Values from experiment

Task: give the experimental result for WO3 (amorphous, film, anodic barrier film under crystalline hydrate layer, indirect-type plot, photocurrent spectroscopy).
Answer: optical gap 3.15 eV

Task: give the experimental result for Ge17Te68In15 (film, transmission, 298 K).
Answer: optical gap 0.61 eV

Q: What optical gap has been measured for La0.8Ca0.2Cr0.87Co0.1Fe0.03O3 (direct, (αhν)^2 plot, UV-vis absorption)?
A: 2.4 eV.

Q: What optical gap has been measured for As (amorphous, bulk, vapour transported, 300 K)?
A: 1.4 eV.